Reported measurements

compound	Curie-Weiss temperature (measured) [K]
UIn3 (Pm-3m)	-215
MnCrF5	-16
FeNb3S6 (P6322)	-100
EuRu2Si2	-63
EuS0.9955Cl0.0045 (Fm-3m, rock-salt)	36
CrAs0.4Sb0.6	13
Cs2FeF5 (powder, Curie-Weiss fit above 200 K)	-135
Yb2(SO4)3(H2O)8	-42